Values from experiment

- Al (approximate): melting point (measured) 657.3 °C